As measured, Ge (n-type, with Rh, 300 K) is found to have a Schottky barrier for electrons of 0.4 eV.
Si ((111) face, n-type, (1x1)i unreconstructed interface, zero-bias, ideality factor 1.08, with Ag, 298 K) was studied experimentally, and its Schottky barrier for electrons equals 0.74 eV.
As measured, ZnO (with Au, 300 K) is found to have a Schottky barrier for electrons of 0.65 eV.
GaAs ((110) face, n-type, AC surface, with Ag, 300 K) was studied experimentally, and its Schottky barrier for electrons equals 0.88 eV.
GaAs (evaporated Pt contact, from first-derivative photoyield plot, with Pt) was studied experimentally, and its Schottky barrier for electrons equals 0.905 eV.
ZnO (film, 1.4e+16 carriers per cm³, MBE film on p-Si, interface states present, with Au, 298 K) was studied experimentally, and its Schottky barrier for electrons equals 0.92 eV.
As measured, GaAs ((100) face, n-type, with Au) is found to have a Schottky barrier for electrons of 0.9 eV.
GaP (n-type, chemically etched surface, with Ni, 300 K) was studied experimentally, and its Schottky barrier for electrons equals 1.18 eV.